{"formula": "Fe0.5Rh0.5 (fcc, metastable, quenched)", "source": "measured", "Néel temperature [K]": 82}
{"formula": "CeAl3 (faint, sample-dependent anomaly)", "source": "measured", "Néel temperature [K]": 1.6}
{"formula": "BaFeF5 (weak ferromagnetic component)", "source": "measured", "Néel temperature [K]": 35}
{"formula": "LaMnO3", "source": "measured", "Néel temperature [K]": 140}
{"formula": "MnFe (approximate)", "source": "measured", "Néel temperature [K]": 490}
{"formula": "GdAlO3", "source": "measured", "Néel temperature [K]": 4}
{"formula": "ErCoSi2 (Cmcm, CeNiSi2 type)", "source": "measured", "Néel temperature [K]": 4.5}
{"formula": "CdCr2O4 (spinel)", "source": "measured", "Néel temperature [K]": 9}
{"formula": "Mn3SnN (perovskite)", "source": "measured", "Néel temperature [K]": 475}
{"formula": "(NH3)K3C60 (powder, deuterated, ND3 in place of NH3)", "source": "measured", "Néel temperature [K]": 36.5}
{"formula": "TmSe0.32Te0.68", "source": "measured", "Néel temperature [K]": 0.2}
{"formula": "TbMnO3 (Pnma, perovskite, Mn sublattice, incommensurate sinusoidal order)", "source": "measured", "Néel temperature [K]": 41}